Measured properties

formula, source, Debye temperature [K]
"NbC0.83 (Fm-3m, B1, disordered; acoustic modes only, half the atoms counted, calorimetric)", lab-measured, 399
"Ge (low-temperature limit, from T^3 specific heat, calorimetric)", lab-measured, 374
CuInSe2 (limit T to 0 K), lab-measured, 207
"TiO2 (P42/mnm, rutile)", lab-measured, 760
"Zr (low-temperature limit, normal state, calorimetric)", lab-measured, 270
Li (6Li isotope; from measurements near half the Debye temperature), lab-measured, 367
Re, lab-measured, 429
"PbTe (from elastic constants extrapolated to 0 K, elastic)", lab-measured, 176.7
Sn (white), lab-measured, 200
"KCl (low-temperature limit, calorimetric)", lab-measured, 230
TlBr, lab-measured, 115
"NO (solid, valid for 0 to 15 K, calorimetric)", lab-measured, 119
"Li2IrSi3 (P31c, trigonal, calorimetric)", lab-measured, 484
LuB12, lab-measured, 1250
Se (low-temperature value), lab-measured, 150
"In (f.c.t., 0 K)", lab-measured, 108.8